{"formula": "Sn (I41/amd, white tin (tetragonal))", "source": "lab-measured", "vacancy formation energy [eV]": 0.52}